formula & method & reflectance [%] \\
\hline
Ag (film, at 1500 nm, freshly evaporated opaque film) & experiment & 99.4 \\
Cu3(CO3)2(OH)2 (at 400 nm, azurite, mean over grain orientations, in air, unpolarised) & experiment & 9.9 \\
Ca4Al2Fe2O10 (at 589 nm, brownmillerite, minimum over orientations) & experiment & 10.8 \\
PbS (Fm-3m, at 540 nm, galena) & experiment & 42.4 \\
ZrO2 (at 589 nm, baddeleyite, minimum over orientations, anisotropic) & experiment & 12.7 \\
PbO (litharge, rounded value) & experiment & 20 \\
Mo (at 10000 nm) & experiment & 93 \\
Si (at 10600 nm, listed for 9-11 um band) & experiment & 28 \\
GaSb (at 206.6 nm, derived from measured dielectric function) & experiment & 61 \\
Ge (amorphous, at 250 nm, typical value, varies with preparation, 298 K) & experiment & 48 \\
Fe2O3 (at 600 nm, hematite, maximum) & experiment & 29 \\
Co (at 10000 nm) & experiment & 97 \\
PbAgSb3S6 (at 400 nm, R2, maximum polarisation) & experiment & 42.3 \\
Pb14As6S23 (at 624 nm, jordanite, natural mineral, least principal value) & experiment & 35.9 \\
Pb5Sb4S11 (boulangerite, white light (3050 K source), relative to pyrite 54.5%, mean over orientations, 298 K) & experiment & 40.6 \\
Co (at 300 nm) & experiment & 46 \\
As2S3 (orpiment, in air, visible light, rounded) & experiment & 25 \\
AgPbCu2Bi5S10 (C2/m, at 580 nm, cupropavonite, R2, maximum for polarized light) & experiment & 46.9 \\
Pb9As4S15 (R3m, at 700 nm, gratonite, R1, polished section) & experiment & 32.4 \\
Ag (at 10000 nm, polished, near-normal incidence) & experiment & 98.9 \\
Au (film, at 400 nm, evaporated) & experiment & 38.7 \\
ThO2 (thorianite, rounded value) & experiment & 15 \\
Ag (film, at 247 nm) & experiment & 26.6 \\
PdCuBiS3 (Pnma, at 470 nm, malyshevite, R1 polarisation) & experiment & 34.1 \\
FeTiO3 (R-3, at 700 nm, ilmenite, maximum) & experiment & 20 \\
Zr (at 400 nm, electron-beam melted, polished, rms roughness 0.19 um, 298 K) & experiment & 39 \\
Fe (at 2000 nm) & experiment & 78 \\
Ag3AsS3 (R3c, at 400 nm, proustite, R2, higher of two polarisations) & experiment & 39.6 \\
Pb (Fm-3m, at 400 nm, fcc, polished section, native lead) & experiment & 45.6 \\
Ag (film, at 1500 nm, fresh vacuum-evaporated surface) & experiment & 98.9 \\
CuO (at 589 nm, tenorite, minimum of anisotropic reflectance) & experiment & 19 \\
CuPtBiS3 (P212121, at 589 nm, lisiguangite, R2, in air; natural, about 14% Pd on Pt site) & experiment & 37.9 \\